| compound | static permittivity, measured |
|---|---|
| HfO2 (approximate value) | 25 |
| KH2PO4 (at 1 MHz, in the basal plane, 298 K) | 44.3 |